compound, source, Seebeck coefficient [μV/K]
VC0.39 (hexagonal), lab-measured, 1.3
"YbAgCu4 (polycrystal, peak magnitude, nanostructured, ball milled and hot pressed at 700 C, 42 K)", lab-measured, -66
"Tl2Ba2Ca0.95Y0.05Cu1.96Co0.04O8 (ceramic, Tl-2212, nominal cations, 300 K)", lab-measured, 3.7
"Zn0.98Al0.02O (ceramic, 9.5e+19 carriers per cm³, wurtzite, nominal composition, randomly oriented ceramic)", lab-measured, -96